Measured properties

Q: What melting point has been measured for Re?
A: 3200 °C.

Q: What melting point has been measured for Al6Si2O13 (mullite, indicative value)?
A: 1850 °C.

Task: give the experimental result for Nd2Hf2O7 (approximate).
Answer: melting point 2399 °C

Q: What melting point has been measured for VP?
A: 1315 °C.

Task: give the experimental result for Bi2Te3 (maximum melting point, at 40.05 at.% Bi).
Answer: melting point 585 °C

Task: give the experimental result for PbCl2 (α).
Answer: melting point 501 °C

Q: What melting point has been measured for Y2C3?
A: 1799 °C.

Task: give the experimental result for LiYb(SO4)2 (incongruent).
Answer: melting point 650 °C

Task: give the experimental result for HgBrI.
Answer: melting point 229 °C

Q: What melting point has been measured for Ca3(PO4)2?
A: 1810 °C.

Q: What melting point has been measured for Cd(ClO4)2(H2O)6 (congruent, hydrate in water system)?
A: 129 °C.

Task: give the experimental result for Mo2C (orthorhombic).
Answer: melting point 2520 °C

Q: What melting point has been measured for HfF4 (monoclinic, sublimes at 970 C)?
A: 1025 °C.

Q: What melting point has been measured for Ti(ClO4)4?
A: 85 °C.

Task: give the experimental result for WO2.
Answer: melting point 1573 °C

Task: give the experimental result for Zn.
Answer: melting point 420 °C

Task: give the experimental result for Al2Cl6.
Answer: melting point 192.4 °C

Q: What melting point has been measured for MgTi2O5?
A: 1690 °C.

Task: give the experimental result for Ba2NaNb5O15 (approximate).
Answer: melting point 1500 °C

Q: What melting point has been measured for Ho (hexagonal close packed)?
A: 1474 °C.

Task: give the experimental result for GeS2.
Answer: melting point 860 °C

Task: give the experimental result for CsHfF5 (α).
Answer: melting point 530 °C

Task: give the experimental result for Al18B4O33 (approximate).
Answer: melting point 1950 °C

Task: give the experimental result for YbCl2.
Answer: melting point 702 °C